As measured, NiSe1.05 is found to have a melting point of 980 °C. K2SiO3 (congruent) was studied experimentally, and its melting point equals 976 °C. As measured, Te (at 0.18 Torr) is found to have a melting point of 450 °C. Rb4Cu16I7Cl13 (incongruent) was studied experimentally, and its melting point equals 234 °C. V2O3 was studied experimentally, and its melting point equals 1980 °C. Na3AlF6 (cryolite) was studied experimentally, and its melting point equals 995 °C. PbSO4 was studied experimentally, and its melting point equals 1070 °C. In (tetragonal) was studied experimentally, and its melting point equals 156 °C. Pb2SiO4 was studied experimentally, and its melting point equals 743 °C. KNH2 was studied experimentally, and its melting point equals 335 °C. MgGa2O4 (spinel, congruent) was studied experimentally, and its melting point equals 1930 °C. As measured, CdSnAs2 (or peritectic or liquidus temperature) is found to have a melting point of 606 °C.